Laboratory data

composition	reflectance (experimental) [%]
Ag3AuSe2 (I4132, at 580 nm, fischesserite)	31